[measured] Cu (polycrystal, 99.95% electrolytic, annealed, 293 K): thermal conductivity = 384 W/(m K)
[measured] SiO2 (amorphous, nominal value, 300 K): thermal conductivity = 1 W/(m K)
[measured] Cu0.669Mn0.331 (composition converted from wt%, 293 K): thermal conductivity = 12.8 W/(m K)
[measured] Ar (solid, 20 K): thermal conductivity = 1.41 W/(m K)
[measured] TiC (cubic fcc, 293 K): thermal conductivity = 17 W/(m K)
[measured] Al2O3 (ceramic, α, sintered, bulk density 3.71 g/cm3, 1.76% apparent porosity, not pore-corrected): thermal conductivity = 39 W/(m K)
[measured] NaF (polycrystal, pressed at 8,000 atm, 83 K): thermal conductivity = 51.9 W/(m K)
[measured] ZrNiSn (F-43m, half-Heusler, MgAgAs type, 298 K): thermal conductivity = 9 W/(m K)
[measured] CdGeAs2: thermal conductivity = 4.8 W/(m K)
[measured] Si3N4 (ceramic, commercial dense grade Ceralloy 147A, 323 K): thermal conductivity = 31 W/(m K)
[measured] Ga (alpha, along b, 293 K): thermal conductivity = 16 W/(m K)
[measured] Bi1.5Pb0.5Sr2.5Y0.5Co2O9 (ceramic, oxygen-deficient, O9-delta, 300 K): thermal conductivity = 1 W/(m K)